Experimental results

Experiment gives Ag (purest, 373 K) a thermal conductivity of 415 W/(m K).

Experiment gives Nb0.44V0.44Ta0.12CoSb (polycrystal, half-Heusler, total, hot pressed at 1000 C, 298 K) a thermal conductivity of 3.3 W/(m K).

Experiments find that KAlSi3O8 (powder, microcline, bulk mineral average, from water-saturated powder) has a thermal conductivity of 2.39 W/(m K).

Experiments find that BeO (ceramic, 298 to 373 K) has a thermal conductivity of 250 W/(m K).